Laboratory data

formula & method & reflectance [%] \\
\hline
Fe2O3 (R-3c, at 400 nm, hematite, mean of natural grains, unpolarised, specular) & experiment & 29.7 \\
NiS2 (at 650 nm, vaesite) & experiment & 31.5 \\
FeS2 (Pa-3, at 700 nm, pyrite, specimen b) & experiment & 55.8 \\
TiN0.8C0.2 (at 600 nm) & experiment & 53.5 \\
Ni (at 800 nm) & experiment & 70.4 \\
PtCu (at 546 nm, rhombohedral mineral, R1 of anisotropic section) & experiment & 62.8 \\
Pt (at 800 nm, thick layer) & experiment & 70 \\
Sb2S3 (at 540 nm, stibnite, minimum) & experiment & 33 \\